## MoS2 (2H, B exciton (spin-orbit split valence band), approximate)
Measured results
exciton binding energy: 130 meV

## CuBr (F-43m, zincblende)
Measured results
exciton binding energy: 108 meV